{"formula": "LiN3", "source": "experimental", "standard entropy [J/(mol K)]": 71.8}
{"formula": "Na2MoO4 (298 K)", "source": "experimental", "standard entropy [J/(mol K)]": 159.7}